composition, source, melting point [K]
Ge, lab-measured, 1211.5
Rb2Si4O9, lab-measured, 1173
PSF2Br, lab-measured, 136.1
MgTeO3, lab-measured, 1123
AgBr (cubic), lab-measured, 705
CdI2, lab-measured, 666
SiO2 (quartz), lab-measured, 1740
Cs11O3 (P21/c), lab-measured, 326
Ag3Mg, lab-measured, 1073
"Al (Fm-3m, fcc)", lab-measured, 933.4
KCl (cubic), lab-measured, 1045
Bi, lab-measured, 546
WO2, lab-measured, 1743
TiO2, lab-measured, 2089
"URe2 (P63/mmc, C14 Laves)", lab-measured, 2473
"Bi4V2O11 (congruent, from gamma' phase)", lab-measured, 1160
CsReO4, lab-measured, 893
BeO, lab-measured, 2700
Na, lab-measured, 371.2
Ca, lab-measured, 1110
"CuAlTe2 (I-42d, chalcopyrite)", lab-measured, 1137
"Li2SO4 (F-43m, β)", lab-measured, 1132
"P6N6Cl12 (cyclic hexamer, triclinic)", lab-measured, 365.3
"CdRbP3O9 (benitoite type, congruent)", lab-measured, 1024